Measured properties

Cr (sublimation energy) | measured | cohesive energy 4.03 eV per atom
CrF3 | measured | cohesive energy 4.35 eV per atom
WI3 | measured | cohesive energy 3.08 eV per atom
Al | measured | cohesive energy 3.39 eV per atom
Dy (standard sublimation enthalpy) | measured | cohesive energy 2.89 eV per atom
Si | measured | cohesive energy 4.62 eV per atom
In | measured | cohesive energy 2.51 eV per atom
La (0 K) | measured | cohesive energy 4.491 eV per atom
Be (hcp, 0 K) | measured | cohesive energy 3.32 eV per atom
Mn (sublimation energy) | measured | cohesive energy 2.94 eV per atom
K (Im-3m, bcc, enthalpy of sublimation) | measured | cohesive energy 0.93 eV per atom
KBr (Fm-3m, NaCl structure) | measured | cohesive energy 2.94 eV per atom
Mn (0 K) | measured | cohesive energy 2.98 eV per atom
Na (0 K) | measured | cohesive energy 1.113 eV per atom
Cs (sublimation enthalpy to monatomic gas, 298 K) | measured | cohesive energy 0.824 eV per atom
I (atomisation enthalpy) | measured | cohesive energy 1.11 eV per atom